Values from experiment

Measurements on GaAs (acceptor ionization energy, for C) yield a defect level above the valence band of 26 meV. By experiment, one obtains for Al0.3Ga0.7As (acceptor, approximate, for C) a defect level above the valence band of 25 meV. Measurements on HgSe (resonant donor Fe2+/Fe3+, substitutional, in conduction band of zero-gap host, from Fermi level using HgSe band structure, for Fe, 4.2 K) yield a defect level above the valence band of 230 meV. Measurements on CdTe (acceptor, Te site; other studies report a shallower level, for As) yield a defect level above the valence band of 92 meV. By experiment, one obtains for SiC (P63mc, 4H, acceptor, hexagonal site, for Al, 298 K) a defect level above the valence band of 198 meV. Measurements on SiC (R3m, 15R, acceptor, cubic-like site, for Ga) yield a defect level above the valence band of 305 meV. Measurements on Ge (acceptor, for In) yield a defect level above the valence band of 12 meV. Measurements on Si (acceptor, substitutional, optical, limit of p3/2 line series, low temperature, for In) yield a defect level above the valence band of 157 meV. By experiment, one obtains for GaN (acceptor, MOVPE-grown, for Mg) a defect level above the valence band of 173 meV. Measurements on GaN (acceptor, optical ionization energy, for Be) yield a defect level above the valence band of 250 meV. By experiment, one obtains for GaAs (acceptor, Cd-doped 4e16 cm-3, taking gap as 1.521 eV, for Cd, 20 K) a defect level above the valence band of 34 meV. By experiment, one obtains for GaN (acceptor, substitutional, approximate activation energy, for Mg) a defect level above the valence band of 160 meV.